Reported measurements

Researchers measured BaF2 ((111) face, low temperature) and found that its surface energy is 0.28 J/m².
When SiO2 ((11-20) face, quartz, 298 K) is measured, the surface energy is 0.76 J/m².